## C (diamond, substitutional donor, for N)
Experimental results
defect level below the conduction band: 1.57 eV

## Si (for stacking fault)
Experimental results
defect level below the conduction band: 0.3 eV

## SiC (P63mc, 6H, donor, for V)
Experimental results
defect level below the conduction band: 1.48 eV

## SiC (6H, acceptor (-/0), for V)
Experimental results
defect level below the conduction band: 0.65 eV